Experimental results

compound	monoclinic angle β (measured) [°]
Gd3Fe28.4V0.6 (Nd3(Fe,Ti)29 type)	97
RbNd(SO4)2(H2O)4 (powder)	97
Pb2O(MoO4) (lanarkite type)	114
GeS2 (α, monoclinic)	91
NaBaB5O9	105
Eu3Al2.667Si13.333O1.667N21.333 (monoclinic, commensurate composite crystal, monoclinic cell)	90
ZnP2 (black, monoclinic)	102
Sr2.94Al3Eu0.06Si13O2N21 (monoclinic)	90
KPb2Cl5 (monoclinic)	90
Ca2Mg5Si8O22(OH)2 (tremolite, 298 K)	105
NaCaB5O9	110
Al(B2P2O7(OH)5)(H2O) (monoclinic)	99
Ag2In2GeS6 (monoclinic)	110
Cd4SiS6 (monoclinic)	110
K2Ag2GeS4 (monoclinic)	112
MgNb14O35F2 (powder)	108
Bi2O3 (α)	113
RuPSe (arsenopyrite type, 298 K)	112
Y2Be2Si2O8(OH)2 (hingganite-(Y), gadolinite type, synthetic)	90
IF4Sb2F11 (monoclinic)	113
MnWO4	91
Na2O2(H2O)8 (monoclinic)	111
RuAsS (arsenopyrite type, 298 K)	113
RuP4 (r (CdP4 type), 298 K)	81
Ca2SiO4(H2O) (hillebrandite)	90
Al2LiAl2(Si3AlO10)(OH)8 (cookeite)	97
Pu (β, I2/m cell, phase stable above 125 C)	92
Lu2WO6	105
CuO (298 K)	99
CaBe2P2O8 (hurlbutite, P21/a setting)	90
LiNH4PO3F	91
Y2Si2O7 (yttrialite β)	101